Experimental results

formula, source, unit cell
DyBa2Cu3O7 (orthorhombic), lab-measured, "a = 3.828 Å, b = 3.889 Å, c = 11.668 Å"
Ag8SiS6 (orthorhombic), lab-measured, c = 10.565 Å
"Pb3O4 (P42/mbc, minium, 298 K)", lab-measured, "a = 8.815 Å, c = 6.565 Å"
"EuS (Fm-3m, NaCl type)", lab-measured, a = 5.95 Å